composition, source, saturation magnetisation [T]
Fe (99.9% Fe), lab-measured, 2.16
Co49Fe49V2, lab-measured, 2.3
Sm0.55Tb0.45FeO3 (orthoferrite), lab-measured, 0.0108
"Ni81Fe19 (film, polycrystalline film)", lab-measured, 1.01
"Ni (Fm-3m, film, fcc, typical value, oblique incidence evaporated)", lab-measured, 0.503
MnBi (high temperature phase), lab-measured, 0.55
MgAl0.4Fe1.6O4 (saturation 4piMs of ferrite sample), lab-measured, 0.054
"Ni50Mn35.5In14.5 (polycrystal, annealed ribbon, 100 K)", lab-measured, 0.197